{"formula": "KCN (298 K)", "source": "lab-measured", "heat capacity [J/(mol K)]": 67}
{"formula": "PbO2 (298 K)", "source": "lab-measured", "heat capacity [J/(mol K)]": 65}
{"formula": "CsAl(SO4)2(H2O)12 (297.84 K)", "source": "lab-measured", "heat capacity [J/(mol K)]": 614.9}
{"formula": "BaCl2 (mean over 0-100 C, 273 to 373 K)", "source": "lab-measured", "heat capacity [J/(mol K)]": 77.1}
{"formula": "Ba(ClO3)2(H2O) (C2/c, 298 K)", "source": "lab-measured", "heat capacity [J/(mol K)]": 211.6}
{"formula": "Si3N4 (ceramic, hot pressed)", "source": "lab-measured", "heat capacity [J/(mol K)]": 100}
{"formula": "Mn3O4 (I41/amd, hausmannite, 298 K)", "source": "lab-measured", "heat capacity [J/(mol K)]": 140.5}
{"formula": "NiBr2 (298.15 K)", "source": "lab-measured", "heat capacity [J/(mol K)]": 75.4}
{"formula": "Be2SiO4 (294.1 K)", "source": "lab-measured", "heat capacity [J/(mol K)]": 94.08}
{"formula": "Rh (at STP)", "source": "lab-measured", "heat capacity [J/(mol K)]": 25}
{"formula": "Ni (99.5% pure, 273 to 373 K)", "source": "lab-measured", "heat capacity [J/(mol K)]": 27.1}
{"formula": "VCl2 (298.15 K)", "source": "lab-measured", "heat capacity [J/(mol K)]": 72.2}
{"formula": "Zr (mean over 0-100 °C, 273 to 373 K)", "source": "lab-measured", "heat capacity [J/(mol K)]": 25.5}
{"formula": "CrB2 (298.16 K)", "source": "lab-measured", "heat capacity [J/(mol K)]": 53.52}
{"formula": "InP", "source": "lab-measured", "heat capacity [J/(mol K)]": 48.2}
{"formula": "Hg2SO4 (mean over the temperature range, 273 to 307 K)", "source": "lab-measured", "heat capacity [J/(mol K)]": 129.8}
{"formula": "S (rhombic, 273 to 327 K)", "source": "lab-measured", "heat capacity [J/(mol K)]": 23.18}
{"formula": "Se (293 K)", "source": "lab-measured", "heat capacity [J/(mol K)]": 25.3}
{"formula": "RbI (283 K)", "source": "lab-measured", "heat capacity [J/(mol K)]": 51.6}
{"formula": "Ag (300 K)", "source": "lab-measured", "heat capacity [J/(mol K)]": 24.8}
{"formula": "Sn (298 K)", "source": "lab-measured", "heat capacity [J/(mol K)]": 27.13}
{"formula": "PuF3 (298.15 K)", "source": "lab-measured", "heat capacity [J/(mol K)]": 92.64}
{"formula": "Al2O3 (R-3c, sapphire, 298 K)", "source": "lab-measured", "heat capacity [J/(mol K)]": 80}
{"formula": "Ag (99.9% pure, 293 K)", "source": "lab-measured", "heat capacity [J/(mol K)]": 25.2}
{"formula": "CaS (Fm-3m, B1, 298 K)", "source": "lab-measured", "heat capacity [J/(mol K)]": 47.4}
{"formula": "Ni (commercial purity, Nickel 200, 298 K)", "source": "lab-measured", "heat capacity [J/(mol K)]": 26.8}
{"formula": "MgB2 (298 K)", "source": "lab-measured", "heat capacity [J/(mol K)]": 47.8}
{"formula": "Mg3Si2O5(OH)4 (serpentine, 273 K)", "source": "lab-measured", "heat capacity [J/(mol K)]": 263}
{"formula": "Hf (273 K)", "source": "lab-measured", "heat capacity [J/(mol K)]": 25.3}
{"formula": "MgSO4(H2O)7 (solid)", "source": "lab-measured", "heat capacity [J/(mol K)]": 373}
{"formula": "NaCl (Fm-3m, B1, 298 K)", "source": "lab-measured", "heat capacity [J/(mol K)]": 50.5}
{"formula": "BaO (298.15 K)", "source": "lab-measured", "heat capacity [J/(mol K)]": 47.23}